Experimental results

Researchers measured ZnTa2O6 (Pbcn, shortest of three Zn-O distances, for Zn-O) and found that its bond length is 1.982 Å.
Researchers measured NH4NCS (for C-S) and found that its bond length is 1.63 Å.